## TiO2 (rutile, isotropic polycrystalline average)
Experimental results
Poisson's ratio: 0.29

## Na0.62WO3 (cubic, Hill average of single-crystal elastic constants, 508 K)
Experimental results
Poisson's ratio: 0.26

## Si (in (100) plane)
Experimental results
Poisson's ratio: 0.27

## Be (polycrystal, O-30H grade, slight BeO content)
Experimental results
Poisson's ratio: 0.08

## SiC (ceramic, sintered)
Experimental results
Poisson's ratio: 0.24

## MnO (Fm-3m, rock salt, Hill average from single-crystal constants, 303 K)
Experimental results
Poisson's ratio: 0.31

## Pb (298 K)
Experimental results
Poisson's ratio: 0.39

## Zn (polycrystal, 298 K)
Experimental results
Poisson's ratio: 0.24

## Cu0.706Zn0.294 (polycrystal, 293 K)
Experimental results
Poisson's ratio: 0.35

## Si3N4 (ceramic, hot-pressed at 1600 C, mostly α with some β, glassy grain boundary phase)
Experimental results
Poisson's ratio: 0.27

## BeO (298 K)
Experimental results
Poisson's ratio: 0.24

## CuCl (F-43m, zincblende, Hill average from single-crystal stiffnesses)
Experimental results
Poisson's ratio: 0.4

## Cr2AlC (211 MAX phase)
Experimental results
Poisson's ratio: 0.24

## Sm0.91Y0.09S (Fm-3m, NaCl type, along [111])
Experimental results
Poisson's ratio: 0.24

## Au (Fm-3m, fcc, as drawn)
Experimental results
Poisson's ratio: 0.42

## YBa2Cu3O7 (4.2% porosity)
Experimental results
Poisson's ratio: 0.16

## Si (polycrystal, 300 K)
Experimental results
Poisson's ratio: 0.22

## Cu (polycrystal, oxygen-free grade C10100)
Experimental results
Poisson's ratio: 0.35

## Cu (Fm-3m, fcc, Hill average from measured single-crystal constants, 298 K)
Experimental results
Poisson's ratio: 0.35

## MgAl2O4 (ceramic, spinel, Raytran spinel)
Experimental results
Poisson's ratio: 0.26

## SiC (ceramic, hot-pressed, 298 K)
Experimental results
Poisson's ratio: 0.17

## ZnO
Experimental results
Poisson's ratio: 0.35

## Ba3(B3O6)2 (R3, β)
Experimental results
Poisson's ratio: 0.41

## SiO2 (quartz, 298 K)
Experimental results
Poisson's ratio: 0.07

## Ti (P63/mmc, hcp, commercially pure)
Experimental results
Poisson's ratio: 0.34

## Cd
Experimental results
Poisson's ratio: 0.33

## H2O (ice, 269 K)
Experimental results
Poisson's ratio: 0.33

## Ba8Al15Si31 (sample B, density 3.296 g/cm3, 298 K)
Experimental results
Poisson's ratio: 0.25

## SiO2 (amorphous, film, dual ion beam sputtered)
Experimental results
Poisson's ratio: 0.11

## Cu (oxygen-free high-conductivity)
Experimental results
Poisson's ratio: 0.35

## Al2O3 (ceramic, typical value)
Experimental results
Poisson's ratio: 0.22

## ZnO (P63mc, wurtzite, Voigt average from measured single-crystal stiffnesses)
Experimental results
Poisson's ratio: 0.36